Measured properties

Researchers measured NaNbO3 (powder, lueshite, Pbma setting) and found that its unit cell is b = 15.52 Å, c = 5.51 Å.
Researchers measured Gd5Si3 (P63/mcm, Mn5Si3 type) and found that its unit cell is a = 8.51 Å.
Researchers measured TiSi and found that its unit cell is c = 5.01 Å.
When SrLaGaO4 (tetragonal) is measured, the unit cell is a = 3.84 Å, c = 12.68 Å.
Researchers measured Bi2ZnB2O7 (orthorhombic) and found that its unit cell is a = 10.83 Å, b = 11.03 Å, c = 4.88 Å.
When Li2Se (Fm-3m, antifluorite) is measured, the unit cell is a = 6 Å.
Researchers measured CuInO2 (R-3m, delafossite) and found that its unit cell is a = 3.29 Å, c = 17.39 Å.
When LaB8O11(OH)5 is measured, the unit cell is a = 9.9 Å, b = 14.27 Å, c = 7.99 Å.
When Na0.33V2O5 (β, 298 K) is measured, the unit cell is a = 10.08 Å, b = 3.61 Å, c = 15.44 Å.
When Gd4(SiO4)2OTe (orthorhombic) is measured, the unit cell is a = 12.5 Å, b = 10.87 Å, c = 6.81 Å.
Researchers measured K6P6O18 (Pa-3) and found that its unit cell is a = 15.75 Å.
Researchers measured La0.75Sr0.25Mn0.5Cr0.2Ti0.3O3 (R-3c, powder, rhombohedral perovskite, 298 K) and found that its unit cell is a = 5.51 Å, c = 13.45 Å.
When HgGa2Se4 (I-4) is measured, the unit cell is a = 5.71 Å.
When Bi3AlSb2O11 (cubic) is measured, the unit cell is a = 9.43 Å.
When KH2AsO4 (I-42d, tetragonal, 363 K) is measured, the unit cell is a = 7.64 Å, c = 7.18 Å.
Researchers measured ZnGa2S4 (defect chalcopyrite or defect stannite, 298 K) and found that its unit cell is a = 5.26 Å, c = 10.4 Å.
When MoB2 (P6/mmm, AlB2 type) is measured, the unit cell is a = 3.05 Å, c = 3.11 Å.
When Mg(ClO2)2(H2O)6 (P42mc) is measured, the unit cell is a = 7.47 Å, c = 9.98 Å.
When FeNb3Se10 is measured, the unit cell is a = 9.21 Å, b = 3.48 Å, c = 10.3 Å.
Researchers measured Fe2(MgO)2(BO3)2 (warwickite type) and found that its unit cell is a = 9.26 Å, b = 9.43 Å, c = 3.1 Å.
When Zr185Sc22Y8O415 (t' (tetragonal), face-centred pseudo-cubic cell) is measured, the unit cell is a = 5.1 Å, c = 5.14 Å.
When AgInS2 (I-42d, chalcopyrite, 300 K) is measured, the unit cell is a = 5.82 Å.
When Cs2Sn2Se6 (triclinic) is measured, the unit cell is a = 7.13 Å, b = 7.29 Å, c = 7.96 Å.
Researchers measured FeO(OH) (γ (lepidocrocite), 298 K) and found that its unit cell is a = 3.87 Å, b = 12.53 Å, c = 3.07 Å.
Researchers measured AuSeBr and found that its unit cell is a = 6.77 Å, b = 12.22 Å, c = 7.38 Å.
Researchers measured Au65Sn20Ce15 (Im-3, 1/1 approximant, Tsai-type) and found that its unit cell is a = 15.19 Å.
Researchers measured NaIn(WO4)2 (powder) and found that its unit cell is a = 10.08 Å, b = 5.81 Å, c = 5.03 Å.
When SnTe (Fm-3m, NaCl type, 300 K) is measured, the unit cell is a = 6.32 Å.
Researchers measured NH4BF4 (barberiite) and found that its unit cell is a = 9.08 Å, b = 5.68 Å, c = 7.28 Å.
When Ni3S2 (rhombohedral) is measured, the unit cell is a = 5.74 Å, c = 7.13 Å.
Researchers measured La0.3Sr0.7Ti0.55Co0.45O3 (Pm-3m, powder, cubic perovskite, 298 K) and found that its unit cell is a = 3.87 Å.
Researchers measured Al(OH)3 (triclinic) and found that its unit cell is a = 17.34 Å, b = 10.09 Å, c = 9.73 Å.